- V2O5 (Pmmn, film, orthorhombic, 2p1/2, for V): core-level binding energy (measured) 524.5 eV
- Ag (3d3/2, for Ag): core-level binding energy (measured) 374 eV
- Cu2O (2p, for Cu): core-level binding energy (measured) 932.5 eV
- Na (2p, for Na): core-level binding energy (measured) 31 eV
- Cu (3s, relative to Fermi level, for Cu): core-level binding energy (measured) 122.5 eV
- LaH2.9 (5p3/2, for La): core-level binding energy (measured) 18.8 eV
- CaO (2p3/2, for Ca): core-level binding energy (measured) 346.6 eV
- La0.8K0.2MnO3 (powder, Mn 2p3/2, for Mn): core-level binding energy (measured) 641.8 eV
- Cu3BiS3 (2p3/2, before surface cleaning, for S): core-level binding energy (measured) 161.28 eV
- SiO2 (O 1s, average of database entries, for O): core-level binding energy (measured) 532.9 eV
- SiO2 (film, O 1s, plasma CVD film from TEOS at 250 C, C 1s reference 285.0 eV, for O): core-level binding energy (measured) 532.8 eV
- Hf (O3, for Hf): core-level binding energy (measured) 31 eV
- FeO (Fe 2p3/2, for Fe): core-level binding energy (measured) 709.5 eV
- La0.8Sr0.2MnO3 (perovskite, 2p3/2, as-prepared electrode surface, for Mn): core-level binding energy (measured) 641.4 eV
- Mo (4s1/2, for Mo): core-level binding energy (measured) 62 eV
- Tb (4s1/2, for Tb): core-level binding energy (measured) 400 eV